| formula | bulk modulus [GPa], measured |
|---|---|
| Fe (P63/mmc, hcp, Birch-Murnaghan EoS fit, extrapolated to zero pressure, 298 K) | 135 |
| Si (4-coordinate) | 98.4 |
| YAlO3 | 192 |
| KAlSi3O8 (microcline) | 63 |
| Be3Al2Si6O18 (P6/mcc, beryl, adiabatic, sample of density 2.698 g/cm3, Hill average from single-crystal elastic constants, 298 K) | 181.09 |
| Nb (measurement temperature between 1 and 300 K) | 170.2 |
| Mg2SiO4 (olivine, 298 K) | 128.1 |
| W (isotropic average from single-crystal elastic constants, 297 K) | 310.4 |
| HfO2 (powder, orthorhombic-II, isothermal, high-pressure phase, extrapolated to zero pressure, K' assumed 5) | 210 |
| Y3Al5O12 (garnet) | 180.3 |
| C70 (monoclinic, 185 K) | 13.1 |
| Fe2O3 (R-3c, hematite, 298 K) | 203 |
| Au | 174.6 |
| Mg0.25Fe0.75O (magnesiowüstite, slightly cation-deficient, contains some Fe3+) | 151 |
| TiO2 (P42/mnm, rutile) | 216 |
| CoAs3 (Im-3, skutterudite) | 101 |
| Fe (ε, high-pressure phase, zero-pressure value) | 195 |
| Ca3Al2(SiO4)3 (grossular garnet, adiabatic, 600 K) | 163.3 |
| Fe (cubic) | 173.1 |
| Rb | 2.5 |
| KH2PO4 (tetragonal, Reuss value from single-crystal elastic constants, 298 K) | 27 |
| Ni76P24 (amorphous) | 110 |
| Mg2SiO4 (forsterite (α), adiabatic, 298 K) | 129 |
| Mg1.7Fe0.22SiH0.16O4 (Fd-3m, ringwoodite, hydrous, about 1 wt% H2O; adiabatic, VRH average, 298 K) | 176 |